Values from experiment

compound, source, static permittivity
Ba6Ta2O11 (face-centered cubic), measured, 13
Nd3Ga5O12 (garnet), measured, 12
"AlN (film, clamped, eps33, epitaxial MOCVD on sapphire)", measured, 9.5
"K0.455Na0.455Li0.05Ag0.04Nb0.95Ta0.05O3 (ceramic, perovskite, at 1 kHz, 298 K)", measured, 1000